Consider CuAl0.5Ga0.5Se2, which has a band gap of around 2.21 eV. Cu3Al2 has a band gap of 0 eV. It is a metal. Ca3AlSb3 ($E_g$ = 0.65 eV) is a semiconductor. Au2Al is a metal, with no band gap.